composition	melting point (experimental) [°C]
CoS2 (incongruent (peritectic))	950
Ni2Ge	1200
SiC	2837
RbUCl5	376
LuScO3 (Ia-3, cubic sesquioxide)	2370
NbB2	3050
ZnO (under overpressure in oxygen-containing atmosphere)	1975
Ca3Si2O7	1478